Laboratory data

Q: What superconducting temperature has been measured for Yb(Ba0.8Sr0.2)2Cu3O6.875 (ceramic, orthorhombic 1-2-3 type, fully oxygenated)?
A: 80 K.

Task: give the experimental result for Ti75Nb25 (polycrystal, nominal composition, cast and homogenized).
Answer: superconducting temperature 7.2 K

Task: give the experimental result for Zn1.2Mo6S8 (Chevrel).
Answer: superconducting temperature 3.6 K

Task: give the experimental result for Sr2RuO4 (layered perovskite, highest reproducibly obtained, improved samples).
Answer: superconducting temperature 1.35 K

Q: What superconducting temperature has been measured for ZrV2 (Cu2Mg type, approximate value)?
A: 8 K.

Q: What superconducting temperature has been measured for B4Rh4Sm (P42/nmc, tP18 (B4CeCo4 type))?
A: 2.7 K.

Task: give the experimental result for Tl2Ba2Ca2Cu3O10 (film, 2223, zero resistance).
Answer: superconducting temperature 116 K

Q: What superconducting temperature has been measured for La1.8Sr0.2CuO4 (oxygen content 4-delta)?
A: 38 K.

Task: give the experimental result for Sc0.1675Zr0.1675Nb0.1675Ta0.1675Rh0.165Pd0.165 (Pm-3m, CsCl-type).
Answer: superconducting temperature 3.2 K

Q: What superconducting temperature has been measured for SmBa2Cu3O7 (orthorhombic Y123 type, oxygen content 7-x)?
A: 93.5 K.

Task: give the experimental result for La (P63/mmc, dhcp, bulk).
Answer: superconducting temperature 4.8 K

Task: give the experimental result for CaAlSi (AlB2 type).
Answer: superconducting temperature 7.8 K

Q: What superconducting temperature has been measured for Bi2Sr2CaCu2O8 (zero applied field)?
A: 85 K.

Task: give the experimental result for Ag0.2In0.8Te.
Answer: superconducting temperature 1 K

Task: give the experimental result for Bi2Sr2Ca2Cu3O10 (film, 2223, zero resistance, as-deposited 960 A c-axis film on LaAlO3, oxygen content not determined).
Answer: superconducting temperature 97 K

Task: give the experimental result for Bi2Sr2CaCu2O8 (Bi2212, underdoped).
Answer: superconducting temperature 75 K